Reported measurements

composition	melting point (measured) [°C]
Na5Al3F14 (incongruent)	725
RbAl(SO4)2(H2O)12	109